Experimental results

In the laboratory, Mg(UO2)2(PO4)2(H2O)8 (at 589 nm, meta-saléeite, natural mineral, biaxial, greatest principal value) shows a refractive index of 1.6. In the laboratory, LiNbO3 (at 632.82 nm, congruent composition, absolute index (relative to vacuum), along c, 293 K) shows a refractive index of 2.2. According to lab measurements, NiSeO3(H2O)2 (P21/c, at 589 nm, ahlfeldite, least principal value) has a refractive index of 1.7. According to lab measurements, ZnS (at 10000 nm, hexagonal, in the basal plane) has a refractive index of 2.2.